Be (298 K) | measured | heat capacity 16.5 J/(mol K)
SiC (ceramic, 1% BeO added, 300 K) | measured | heat capacity 27 J/(mol K)
Pd (mean value, about room temperature to 100 C) | measured | heat capacity 26.3 J/(mol K)
SiO2 (amorphous, fused silica, 293 K) | measured | heat capacity 43.8 J/(mol K)
Fe2SiO4 (298 K) | measured | heat capacity 130 J/(mol K)
Fe2O3 (298 K) | measured | heat capacity 103.85 J/(mol K)
As (293 K) | measured | heat capacity 25.1 J/(mol K)
AlCl3(H2O)6 (298 K) | measured | heat capacity 296.2 J/(mol K)